formula	formation enthalpy (measured) [kcal/mol]
NaNO2 (298 K)	-85.9
CaH2	-45.1